Values from experiment

[measured] Mg(PO3)2 (amorphous, glass, e-line Abbe number): Abbe number = 71
[measured] CaF2 (infrared, from indices at 3, 4 and 5 um): Abbe number = 22
[measured] SiO2 (amorphous, vitreous silica, fused rock crystal): Abbe number = 68
[measured] MgO (polycrystal): Abbe number = 53
[measured] SiO2 (amorphous, vitreous silica, synthetic fused silica): Abbe number = 68
[measured] GeO2 (amorphous, d line): Abbe number = 42